## Zr (from Tc and Debye temperature, mu* = 0.13, McMillan)
Experimental results
electron–phonon coupling constant: 0.41

## (Mo0.4Ru0.6)80P20 (amorphous, Coulomb pseudopotential taken as 0.13, McMillan)
Experimental results
electron–phonon coupling constant: 0.65

## V3Ga
Experimental results
electron–phonon coupling constant: 1.1

## NbN (film, from relaxation rate using literature mean-square phonon frequency, 298 K)
Experimental results
electron–phonon coupling constant: 0.95

## NbC (Fm-3m, NaCl type, derived from measured Tc and Debye temperature, McMillan)
Experimental results
electron–phonon coupling constant: 0.7

## Pb1.2Mo6Se8 (Chevrel phase, from Tc with assumed 12 meV phonon energy, McMillan)
Experimental results
electron–phonon coupling constant: 0.67

## Os (from Tc and Debye temperature, mu* = 0.13, McMillan)
Experimental results
electron–phonon coupling constant: 0.39

## ZrNi2Ga (Heusler, Coulomb constant set to 0.13, McMillan)
Experimental results
electron–phonon coupling constant: 0.551

## In (crystalline)
Experimental results
electron–phonon coupling constant: 0.805

## Ti (empirical, from tunnelling, Tc and specific heat)
Experimental results
electron–phonon coupling constant: 0.38

## V3Ga (Pm-3n, A15)
Experimental results
electron–phonon coupling constant: 0.91

## NbC0.845 (Fm-3m, B1, disordered; derived from Tc, McMillan)
Experimental results
electron–phonon coupling constant: 0.52

## Pb
Experimental results
electron–phonon coupling constant: 1.4

## Pb0.6Tl0.4 (tunnelling)
Experimental results
electron–phonon coupling constant: 1.38

## Mo0.5Tc0.5 (bcc, from Tc and Debye temperature, mu* = 0.13 assumed, McMillan)
Experimental results
electron–phonon coupling constant: 0.91

## HfNbReTiZr (Im-3m, bcc, McMillan)
Experimental results
electron–phonon coupling constant: 0.69

## Nb0.85Mo0.15 (bcc, from Tc and Debye temperature, mu* = 0.13 assumed, McMillan)
Experimental results
electron–phonon coupling constant: 0.7

## Nb3Sn (film, disordered film, residual resistivity 203 uohm cm, Tc 3.1 K, McMillan)
Experimental results
electron–phonon coupling constant: 0.6

## Be (McMillan)
Experimental results
electron–phonon coupling constant: 0.23

## Tl
Experimental results
electron–phonon coupling constant: 0.71

## Os
Experimental results
electron–phonon coupling constant: 0.4

## Nb0.6Re0.1Zr0.1Hf0.1Ti0.1 (mu* taken as 0.13, McMillan)
Experimental results
electron–phonon coupling constant: 0.7

## Au (point-contact (transport-like) lambda, free-electron model)
Experimental results
electron–phonon coupling constant: 0.095

## Nb (deduced from experiment)
Experimental results
electron–phonon coupling constant: 1.33